Experimental results

By experiment, one obtains for Se (amorphous, film, from absorption edge shift) a temperature slope of the gap of -0.97 meV/K.

Measurements on V2O5 (optical edge, E parallel to c, along c) yield a temperature slope of the gap of -0.61 meV/K.